Experimental results

Experiment gives Co2TiSi (Heusler) a unit cell of a = 5.743 Å.
Experiments find that Ca2SiO4 (belite β) has a unit cell of a = 5.512 Å, b = 6.758 Å, c = 9.314 Å.
Experiments find that NH3(OH)Br (monoclinic) has a unit cell of a = 7.29 Å, b = 6.13 Å, c = 8.04 Å.
Experiment gives Li0.508Al0.492 (Fd-3m, B32 (NaTl type)) a unit cell of a = 6.374 Å.
Experiments find that Ta4SiTe4 (orthorhombic) has a unit cell of a = 10.536 Å.
Experiment gives ZnP2 (red tetragonal, tP24) a unit cell of a = 5.08 Å, c = 18.59 Å.
Experiment gives ZrBe13 (Fm-3c, NaZn13 type (D2_3)) a unit cell of a = 10.05 Å.
Experiment gives VO2 (tetragonal) a unit cell of a = 4.549 Å.
Experiments find that HfTe1.939 (P-3m1) has a unit cell of a = 3.949 Å, c = 6.651 Å.
Experiment gives SrAl3(PO4)2(OH)5(H2O) (R-3m, goyazite) a unit cell of a = 6.98 Å, c = 16.54 Å.
Experiment gives ErFe4B (P6/mmm, CeCo4B type, 298 K) a unit cell of a = 5.041 Å.
Experiment gives Ca14GaAs11 (tetragonal, 130 K) a unit cell of a = 15.62 Å, c = 21.138 Å.
Experiment gives Pb10(SiO4)3(SO4)3F2 (hexagonal) a unit cell of a = 9.89 Å, c = 7.424 Å.
Experiments find that ZnKP3O9 (benitoite type) has a unit cell of a = 6.606 Å, c = 9.743 Å.
Experiment gives DyFeNi4 a unit cell of a = 4.901 Å, c = 3.999 Å.
Experiments find that Bi2Pb0.3Sr2Ca2Cu2.8Co0.2O10.2434 (ceramic, Bi-2223, orthorhombic, nominal composition, sample 52% Bi-2223 with Bi-2212, sintered at 830 C) has a unit cell of a = 5.447 Å, b = 5.361 Å, c = 37.149 Å.